Reported measurements

Fe (β) was studied experimentally, and its work function equals 4.48 eV.

As measured, TlI (thermal work function, p-type) is found to have a work function of 5.4 eV.